Reported measurements

Measurements on SeCl4 (β) yield a monoclinic angle β of 116.95 °.
Measurements on AgNCO (cyanate, monoclinic, 298 K) yield a monoclinic angle β of 91 °.
By experiment, one obtains for (Fe0.78Mn0.21Mg0.01)3(PO4)2 (sarcopside) a monoclinic angle β of 90 °.
Measurements on CaLiAl2(Si2BeAl)O10(OH)2 (bityite) yield a monoclinic angle β of 95.17 °.
Measurements on Co3(PO4)2 (monoclinic) yield a monoclinic angle β of 94.05 °.
By experiment, one obtains for BaBi0.15Pb0.85O3 (ceramic, perovskite, pseudo-monoclinic cell, pseudo-monoclinic perovskite subcell, a = c, 293 K) a monoclinic angle β of 90.19 °.
Measurements on Cr3Ga4 (Fe3Ga4 type, monoclinic) yield a monoclinic angle β of 105.58 °.
Measurements on Cu(IO3)2 (α, 298 K) yield a monoclinic angle β of 95.82 °.
By experiment, one obtains for FeAsTe (arsenopyrite type, 298 K) a monoclinic angle β of 113.6 °.
Measurements on Dy4Si2O7N2 yield a monoclinic angle β of 111.7 °.
By experiment, one obtains for Sr2B2O5 (monoclinic) a monoclinic angle β of 92.6 °.
Measurements on Fe8.88S10 (pyrrhotite-5C, 100 K) yield a monoclinic angle β of 119.97 °.
Measurements on MgSiO3 (low clinoenstatite, 300 K) yield a monoclinic angle β of 108.5 °.
Measurements on NbS2Cl2 (monoclinic, F2/m setting) yield a monoclinic angle β of 96.9 °.
By experiment, one obtains for Na3BO3 a monoclinic angle β of 127.15 °.
Measurements on FeTeO3(OH)(H2O) (sonoraite) yield a monoclinic angle β of 108.48 °.
By experiment, one obtains for Ce3Cl(SiS4)2 (monoclinic) a monoclinic angle β of 96.97 °.
By experiment, one obtains for FeCl2(H2O)2 (MnCl2·2H2O type, 298 K) a monoclinic angle β of 98.18 °.
Measurements on Na2Ca4Al10Si26O72(H2O)28 (stilbite, typical composition) yield a monoclinic angle β of 128 °.
Measurements on MoO2 (monoclinic distorted rutile, 298 K) yield a monoclinic angle β of 120.9 °.
By experiment, one obtains for Ca2Al2V(SiO4)(Si2O7)O(OH) (mukhinite) a monoclinic angle β of 115.5 °.
By experiment, one obtains for Ba3Ga3N5 (monoclinic) a monoclinic angle β of 109.92 °.
Measurements on BaMg2Al2(PO4)3(OH)3 (penikisite) yield a monoclinic angle β of 100.52 °.
By experiment, one obtains for Hg4SiSe6 a monoclinic angle β of 109.61 °.